Values from experiment

formula, source, heat of adsorption [kJ/mol]
"Mo (initial heat of chemisorption, for O2)", lab-measured, 719.2
"Ni ((110) face, initial heat, low coverage, for C2H4, 300 K)", lab-measured, 120
"W ((001) face, desorption activation energy, beta2 state, second order, low coverage, for H2)", lab-measured, 134
"Pt ((100) face, fcc, approximate average of reported low-coverage values, for H2)", lab-measured, 79
"TiO2 (P42/mnm, (110) face, rutile, molecular chemisorption, approximate, for CO)", lab-measured, 42
"Fe ((100) face, beta2 state, occupied first; approximate, for H2)", lab-measured, 100
"Mo (polycrystal, zero coverage limit, for N2, 298 K)", lab-measured, 272
"Rh ((100) face, extrapolated to zero coverage, for CO, 300 K)", lab-measured, 117
"W (polycrystal, low coverage, for O2, 298 K)", lab-measured, 845
"Rh ((100) face, initial heat, low coverage, for C2H4, 300 K)", lab-measured, 175
"Mo (dissociative, zero-coverage limit, for H2)", lab-measured, 170
"Pt ((100) face, initial heat, hex reconstructed surface, for C2H4, 300 K)", lab-measured, 213